compound	superconducting temperature (experimental) [K]
V0.75Ti0.25 (polycrystal, as-cast, arc-melted)	7.2
URu2Si2 (unannealed)	0.8
La0.87Sr0.13OFeAs (hole-doped)	25
HoNi2B2C	7.5
V (Im-3m, bcc)	5.1
ThSi2 (I41/amd, α)	3.16
EuBa2Cu4O8 (Cmmm, 124, maximum Tc)	78
KC8 (stage 1, nearly zero DC field)	0.134
HoNi2B2C (onset in a point contact with Ag)	8.5
La3Se4 (I-43d, Th3P4 type)	7.8
Ce0.2Na0.8Fe2As2 (I4/mmm, ThCr2Si2 type)	26
Zr75Rh25 (amorphous, melt-quenched metallic glass)	4.55
La0.99Lu0.01 (La type, hexagonal)	5.6
Os2Sc (P63/mmc, C14)	4.6
YBa2Cu3O7 (orthorhombic 123, oxygen deficiency 0.05-0.2)	90
NbPbS3 (tetragonal)	2.62